compound, source, defect level above the valence band [eV]
"Si (double donor (+/2+), interstitial, for Ti)", measured, 0.25